In the laboratory, K2Na6Be4Si14O36(H2O)9 (lovdarite, measured specific gravity) shows a density of 2.33 g/cm³.
According to lab measurements, Zr(SO4)2(H2O)4 (298 K) has a density of 2.8 g/cm³.
According to lab measurements, LuN has a density of 11.52 g/cm³.
According to lab measurements, Ni (99.95% pure) has a density of 8.902 g/cm³.
In the laboratory, Ru2Ge3 (Pbcn, orthorhombic) shows a density of 9.23 g/cm³.
According to lab measurements, AlN (ceramic, near-full-density sintered or hot-pressed) has a density of 3.25 g/cm³.
According to lab measurements, Al5(PO4)3(SO4)(OH)4(H2O)4 (kribergite, triclinic, calculated from X-ray cell) has a density of 1.95 g/cm³.
In the laboratory, V (bcc) shows a density of 6.14 g/cm³.
According to lab measurements, I2 (Cmce, orthorhombic, 78 K) has a density of 5.15 g/cm³.
According to lab measurements, Ca4B10O19(H2O)7 (priceite) has a density of 2.42 g/cm³.
In the laboratory, SiC (F-43m, β, whisker) shows a density of 3.15 g/cm³.
According to lab measurements, Zr5Al3 has a density of 5.392 g/cm³.
According to lab measurements, Ir (299 K) has a density of 22.55 g/cm³.
In the laboratory, Ca shows a density of 1.547 g/cm³.
According to lab measurements, NiTe2 (melonite, 298 K) has a density of 7.58 g/cm³.
According to lab measurements, CuCr2O7(H2O)2 (given as specific gravity) has a density of 2.286 g/cm³.